In the laboratory, TiO2 (film, at 550 nm) shows a refractive index of 2.32.
According to lab measurements, K2Ca2V10O28(H2O)19 (at 589 nm, greatest principal value) has a refractive index of 1.835.
According to lab measurements, Ca(VO3)2(H2O)2 (P-1, at 589 nm, metarossite, least principal value) has a refractive index of 1.84.
According to lab measurements, BaB2O4 (at 530 nm, β, along c) has a refractive index of 1.5541.
In the laboratory, InSb (at 4300 nm) shows a refractive index of 4.01.
In the laboratory, Al2SiO5 (at 589 nm, andalusite, least principal value) shows a refractive index of 1.629.
According to lab measurements, CaF2 (at 9429.1 nm, 293 K) has a refractive index of 1.316.
According to lab measurements, Ti3O5 (at 589 nm, least principal value) has a refractive index of 2.19.
According to lab measurements, GaP (at 632.8 nm, before ion implantation) has a refractive index of 3.2.
According to lab measurements, SiO2 (amorphous, at 202.54 nm) has a refractive index of 1.5472.
In the laboratory, Ca(VO)(Si4O10)(H2O)4 (Pnma, at 589 nm, cavansite, least principal value) shows a refractive index of 1.542.
In the laboratory, KH2PO4 (at 1014 nm, along c, 293 K) shows a refractive index of 1.4604.
In the laboratory, FeAl2O4 (Fd-3m, at 589 nm, spinel) shows a refractive index of 1.83.
In the laboratory, SiO2 (amorphous, at 435.8 nm, vitreous silica, Corning 7940 fused silica) shows a refractive index of 1.4667.
According to lab measurements, SiO2 (at 336564 nm, quartz, far infrared) has a refractive index of 2.115.
According to lab measurements, Zn(OH)2 (P212121, at 589 nm, wülfingite, greatest principal value) has a refractive index of 1.58.
According to lab measurements, ZnS (at 400 nm) has a refractive index of 2.5.
In the laboratory, HgS (at 1060 nm, trigonal (32), in the basal plane, 293 K) shows a refractive index of 2.7.
In the laboratory, Ca2Mn3Si3O12(OH) (Cmcm, at 589 nm, orientite, middle principal value) shows a refractive index of 1.777.
According to lab measurements, Na3Al16(SO4)2(PO4)10(OH)17(H2O)20 (at 589 nm, peisleyite, average index) has a refractive index of 1.51.
According to lab measurements, Ba2NaNb5O15 (at 532 nm, greatest principal value, 293 K) has a refractive index of 2.367.
According to lab measurements, MgFe2O4 (at 671 nm, magnesioferrite, cubic) has a refractive index of 2.35.
In the laboratory, NaMg2Al(Al2Si2O10)(OH)2 (at 589 nm, preiswerkite) shows a refractive index of 1.614.
In the laboratory, Cs4Th(NCS)8 (at 589 nm, middle principal value) shows a refractive index of 1.699.
In the laboratory, CaMg0.52Fe0.48(CO3)2 (R-3, at 589 nm, ankerite, along c) shows a refractive index of 1.531.
According to lab measurements, PbMoO4 (I41/a, at 589 nm, wulfenite, in the basal plane) has a refractive index of 2.403.
According to lab measurements, Ba0.75Sr0.25Nb2O6 (at 633 nm) has a refractive index of 2.26.
According to lab measurements, SiO (film, at 600 nm) has a refractive index of 1.97.
According to lab measurements, Hf(OH)2Mo2O7(H2O)2 (powder, tetragonal, optically isotropic) has a refractive index of 1.82.
In the laboratory, SiO2 (at 589 nm, α-tridymite, orthorhombic, middle principal value) shows a refractive index of 1.469.
According to lab measurements, CsHgCl3 (at 589 nm) has a refractive index of 1.791.
In the laboratory, WO3 (film, at 589 nm) shows a refractive index of 2.